- MnFe0.5Cr1.5O4: Curie temperature (experimental) 240 K
- CrO2 (P42/mnm, rutile, approximate): Curie temperature (experimental) 390 K
- Pr0.6Sr0.4MnO3: Curie temperature (experimental) 310 K
- Ga0.937Mn0.063N (film): Curie temperature (experimental) 8 K
- Gd (polycrystal): Curie temperature (experimental) 292.85 K
- RbNi0.75Co0.25F3: Curie temperature (experimental) 115 K
- Tm (to c-axis ferrimagnetic structure): Curie temperature (experimental) 32 K
- Cu(NH4)2Br4(H2O)2: Curie temperature (experimental) 1.73 K
- FeBO3 (weak ferromagnet (canted moments)): Curie temperature (experimental) 348 K
- Fe3P0.7B0.3: Curie temperature (experimental) 758 K
- UCu2P2: Curie temperature (experimental) 216 K
- Fe0.48Al0.52 (powder, disordered bcc, nanocrystalline, ball-milled, 4 nm grains): Curie temperature (experimental) 110 K